composition	resistivity (experimental) [μΩ cm]
Ti2GeC (film, epitaxial film, RRR 25.3, in the basal plane, 298 K)	24